Measured properties

As measured, Cu (for Pb, 1007 to 1225 K) is found to have an activation energy of diffusion of 182 kJ/mol.
As measured, Si (for B) is found to have an activation energy of diffusion of 333.8 kJ/mol.
As measured, Au (for Zn, 969 to 1287 K) is found to have an activation energy of diffusion of 158 kJ/mol.
As measured, KAlSi3O8 (orthoclase, SrAl-KSi interdiffusion, Or93, in air, for Sr, along perpendicular to (001), 998 to 1348 K) is found to have an activation energy of diffusion of 284.1 kJ/mol.
Al3Zr4 (interdiffusion, for Al, 1273 to 1573 K) was studied experimentally, and its activation energy of diffusion equals 382.3 kJ/mol.
As measured, Fe (γ, for Ni) is found to have an activation energy of diffusion of 268 kJ/mol.
Li (bcc, divacancy term of two-exponential fit, for Li) was studied experimentally, and its activation energy of diffusion equals 67 kJ/mol.
Fe (γ, for Fe) was studied experimentally, and its activation energy of diffusion equals 284.5 kJ/mol.
As measured, Al (for Cu) is found to have an activation energy of diffusion of 141.9 kJ/mol.
As measured, FePt (P4/mmm, L1_0, for Fe, in the basal plane, 773 to 873 K) is found to have an activation energy of diffusion of 160 kJ/mol.
As measured, Ca2MgSi2O7 (åkermanite, in N2, for Mn, along c, 1373 to 1573 K) is found to have an activation energy of diffusion of 300 kJ/mol.
Fe (Im-3m, ferrite (bcc), for Ti) was studied experimentally, and its activation energy of diffusion equals 248 kJ/mol.
As measured, Fe (Fm-3m, γ, for Cu, 1558 to 1641 K) is found to have an activation energy of diffusion of 306.7 kJ/mol.
As measured, Ni (polycrystal, for Cu, 1327 to 1632 K) is found to have an activation energy of diffusion of 258.3 kJ/mol.
As measured, Al0.415Zn0.585 (polycrystal, for Zn, 528 to 611 K) is found to have an activation energy of diffusion of 91 kJ/mol.
As measured, Ni (interdiffusion, 0 to 0.17 at% Al, for Al, 1073 to 1243 K) is found to have an activation energy of diffusion of 250 kJ/mol.